Measured properties

composition	density (measured) [kg/m³]
CsNO3 (298 K)	3685
Ca(OH)2 (hexagonal, 298 K)	2240
Ar (solid, 80 K)	1636
Gd (polycrystal, 100 K)	7960
Co (99.95% Co, 298 K)	8850
Cr2WO6 (P42/mnm)	6680
Co (ε)	8800
Gd2O3	7630
Al (polycrystal, 99% pure, annealed, 293 K)	2710
(NH4)2Ni(SO4)2(H2O)6 (293 K)	1920
Yb2O3 (Ia-3)	9170
Yb (800 K)	6720
Tb (hcp)	8300
S (approximate rounded value)	2000
Be4Si2O7(OH)2 (Cmc21, bertrandite, 293 K)	2599
La3Ga5SiO14 (langasite)	5724
Al2O3 (polycrystal, 293 K)	3975
Sc2(WO4)3 (Pbcn)	4440
SiC (high-purity CVD, unirradiated, 298 K)	3200
Ho2O3	8414
Tm (polycrystal, 600 K)	9210
Au (99.999% pure, 273.15 K)	19290
LaB6 (Pm-3m, CaB6 type)	4760
ThO2 (1000 K)	9810
CaO (cubic, 293 K)	3300
SbF3 (294 K)	4379
Pt (Fm-3m, fcc, 293 K)	21450
LiOH(H2O) (monoclinic, 298 K)	1510
H2Ta2O6(H2O) (Fd-3m, cubic)	5380
Sb (solid at the melting point, 904 K)	6535
CaSO4(H2O)2 (gypsum, approximate, 293 K)	2310
Cu (polycrystal, rolled)	8930